It takes 1.3 eV to lift an electron across the bandgap of thallium arsenic selenide (Tl3AsSe3).

For TlFeTe2, the bandgap is about 0.42 eV.